Measured properties

Task: give the experimental result for Gd5Si2Ge2.
Answer: Curie temperature 278 K

Q: What Curie temperature has been measured for Er0.8Pr1.2Co13Fe4 (P63/mmc, Th2Ni17 type)?
A: 1150 K.

Q: What Curie temperature has been measured for Eu2TiO4?
A: 9 K.

Q: What Curie temperature has been measured for CeAgGa (ferromagnetic-like order below spin-glass freezing at 5.1 K)?
A: 3.6 K.

Q: What Curie temperature has been measured for Cu0.4Zn0.6Fe2O4?
A: 288 K.

Q: What Curie temperature has been measured for (NH4)2CuBr4(H2O)2?
A: 1.83 K.

Q: What Curie temperature has been measured for FePd3 (Pm-3m, Cu3Au type, ordered state)?
A: 529 K.

Q: What Curie temperature has been measured for La0.67Sr0.33MnO3 (film, epitaxial on (001) SrTiO3, +0.85% tensile strain)?
A: 320 K.

Task: give the experimental result for La0.837Ca0.098Na0.038Mn0.987O3 (perovskite).
Answer: Curie temperature 255 K

Q: What Curie temperature has been measured for CrI3 (bulk)?
A: 61 K.

Task: give the experimental result for UGe2.
Answer: Curie temperature 52 K

Task: give the experimental result for MgRh0.75Fe1.25O4 (Fd-3m, polycrystal, spinel).
Answer: Curie temperature 360 K

Task: give the experimental result for Gd0.7La0.3.
Answer: Curie temperature 185 K

Task: give the experimental result for BaFe12O19.
Answer: Curie temperature 733 K

Q: What Curie temperature has been measured for GdCd3?
A: 12 K.

Task: give the experimental result for Sr1.7Eu0.3FeMoO6 (Fm-3m, cubic double perovskite, 21.58% Fe/Mo antisite defects).
Answer: Curie temperature 416 K

Q: What Curie temperature has been measured for Ni0.70Co0.30?
A: 950 K.

Task: give the experimental result for Co75B10Si15 (amorphous).
Answer: Curie temperature 660 K

Q: What Curie temperature has been measured for NdFe4P12?
A: 1.9 K.

Q: What Curie temperature has been measured for TbTiO3 (ferrimagnetic, non-collinear)?
A: 49 K.

Q: What Curie temperature has been measured for Co2FeSi (Fm-3m, L2_1)?
A: 1100 K.

Task: give the experimental result for Fe3GeTe2 (2D thin layers).
Answer: Curie temperature 203 K

Q: What Curie temperature has been measured for Fe0.525Cr0.475?
A: 756 K.

Q: What Curie temperature has been measured for Nd3Co8Ni5B2?
A: 425 K.